Reported measurements

Experiments find that Te (3s, for Te) has a core-level binding energy of 1006 eV.
Experiments find that Gd(IO3)3 (3d5/2, relative to vacuum level, for Gd) has a core-level binding energy of 1195.3 eV.
Experiment gives Y0.50Ca0.50MnO3 (2p3/2, C 1s at 284.8 eV, for Mn) a core-level binding energy of 642 eV.
Experiment gives Na2O (Na 2s, for Na) a core-level binding energy of 64 eV.
Experiment gives Te (4d5/2, for Te) a core-level binding energy of 40.4 eV.
Experiments find that MoS2 (powder, 3d3/2, poorly crystalline powder, for Mo) has a core-level binding energy of 232.3 eV.
Experiments find that Tb (4p3/2, for Tb) has a core-level binding energy of 284.1 eV.
Experiment gives Ca1.97Sm0.03GaNbO6 (Pnma, powder, double perovskite, 3d3/2, C 1s referenced, for Nb) a core-level binding energy of 209.74 eV.
Experiment gives Zr (3p3/2, for Zr) a core-level binding energy of 329.7 eV.
Experiment gives BaWO4 (powder, 1s, lattice oxygen, for O) a core-level binding energy of 529.78 eV.
Experiment gives SnO2 (P42/mnm, cassiterite, 3d5/2, C 1s at 284.80 eV, for Sn) a core-level binding energy of 487.04 eV.
Experiment gives Pd (3p, higher-energy peak of the doublet, for Pd) a core-level binding energy of 561 eV.
Experiments find that U3O8 (4f5/2, U6+ component from peak fit, for U) has a core-level binding energy of 394.1 eV.
Experiments find that Li2CO3 (O 1s, for O) has a core-level binding energy of 532.2 eV.
Experiments find that Hf0.37Ti0.75O2 (film, 4f5/2, PEALD film with C and Cl residue, for Hf, 298 K) has a core-level binding energy of 19.14 eV.
Experiments find that Ge (Ge 2p3/2, zero-valent bulk Ge, for Ge) has a core-level binding energy of 1218.5 eV.
Experiments find that Ag (3s, for Ag) has a core-level binding energy of 717 eV.
Experiments find that Sn (3d5/2, bulk component, for Sn) has a core-level binding energy of 484.86 eV.
Experiments find that SiO2 (amorphous, film, Si 2p3/2, 5 nm thermal oxide on Si(100), annealed in H2, for Si) has a core-level binding energy of 103.9 eV.
Experiments find that Mo (3d3/2, substrate under CuInSe2 layer, for Mo) has a core-level binding energy of 231 eV.
Experiment gives TeO2 (approximate, for Te) a core-level binding energy of 576 eV.
Experiments find that Rh (3p3/2, for Rh) has a core-level binding energy of 496.5 eV.
Experiments find that ZnO (Zn 2p3/2, for Zn) has a core-level binding energy of 1022 eV.
Experiments find that Cr2O3 (2p, for Cr) has a core-level binding energy of 576.9 eV.